Values from experiment

NaAlSi3O8 (amorphous, at 589 nm, albite-composition glass) by measurement -> refractive index 1.489
Ni6Fe2(CO3)(OH)16(H2O)4 (at 589 nm, reevesite, Barberton sample, in the basal plane) by measurement -> refractive index 1.72
NaCa2Mg4Al3Si6O22(OH)2 (C2/m, at 589 nm, pargasite, greatest principal value) by measurement -> refractive index 1.645
Fe3Mg4Si8O22(OH)2 (at 589 nm, greatest principal value) by measurement -> refractive index 1.66
CaF2 (at 589 nm, fluorite) by measurement -> refractive index 1.43
Na5Al3F14 (chiolite) by measurement -> refractive index 1.33
BaSO4 (Pnma, at 656 nm, barite, middle principal value) by measurement -> refractive index 1.6346
GaAs (at 1500 nm, 300 K) by measurement -> refractive index 3.381
P (at 589 nm, isometric (colorless or yellow)) by measurement -> refractive index 2.117
NiCl2(H2O)6 (C2/m, at 589 nm, nickelbischofite, least principal value) by measurement -> refractive index 1.589
LiAlSi4O10 (at 589 nm, petalite, single value listed for anisotropic crystal) by measurement -> refractive index 1.51
Cs4CdCl6 (at 589 nm, greatest principal value) by measurement -> refractive index 1.748